Experimental results

composition	work function (experimental) [eV]
Ge (approximate)	4.62
P (black phosphorus, bulk, before Cs2CO3 deposition)	4.03